Y | measured | density 4.46 g/cm³
Na2Mg(SO4)2(H2O)4 (bloedite) | measured | density 2.2 g/cm³
SrSi2O2N2 (P1, Eu2+-activated phosphor) | measured | density 3.77 g/cm³
Al2(UO2)3(PO4)2(OH)6(H2O)10 (P21/c, phuralumite) | measured | density 3.52 g/cm³